Task: give the experimental result for SiO2 (amorphous, at 10 GHz).
Answer: static permittivity 3.78

Q: What static permittivity has been measured for ZnS (F-43m, zincblende, at 75 cm wavelength (about 400 MHz))?
A: 7.85.

Task: give the experimental result for BaTiO3 (ceramic, tetragonal perovskite, poled, constant stress, along poling axis).
Answer: static permittivity 1700

Q: What static permittivity has been measured for SiO2 (amorphous, vitreous silica, at 1 MHz, low hydroxyl, higher alkali, 298 K)?
A: 3.93.

Task: give the experimental result for BaTiO3 (at 1-100 kHz).
Answer: static permittivity 1135

Task: give the experimental result for FeO (NaCl type).
Answer: static permittivity 14.2

Q: What static permittivity has been measured for LiTaO3 (along c, 298 K)?
A: 46.

Task: give the experimental result for Bi0.3Pb0.7Fe0.3Ti0.7O3 (ceramic).
Answer: static permittivity 500

Task: give the experimental result for NaAlSi3O8 (ceramic, microwave frequency).
Answer: static permittivity 5.5

Task: give the experimental result for AgCl (Fm-3m, NaCl type).
Answer: static permittivity 12.3

Q: What static permittivity has been measured for Ca5Ta2TiO12 (ceramic, microwave, 0.2 wt% Al2O3-B2O3-SiO2 glass added)?
A: 38.

Task: give the experimental result for Pb0.94Sr0.06Ni0.01W0.01Mn0.0233Nb0.0467Zr0.4641Ti0.4459O3 (ceramic, poled, free (constant stress), along poling axis, with 0.5 wt% PbO, 0.3 wt% Fe2O3 and 0.25 wt% CeO2 added).
Answer: static permittivity 1680

Task: give the experimental result for Al2O3 (ceramic, 99.5% alumina, at 1 MHz).
Answer: static permittivity 9.8

Q: What static permittivity has been measured for CuFe2O4 (magnitude, at 172.5 MHz, 298 K)?
A: 11.1.

Q: What static permittivity has been measured for Ba2Co2Fe12O22 (ceramic, Y-type hexagonal ferrite, at 1.5 GHz, sintered at 1000 C with 3 wt% Bi2O3 additive)?
A: 9.53.

Task: give the experimental result for GaSb (F-43m, zincblende, 300 K).
Answer: static permittivity 15.7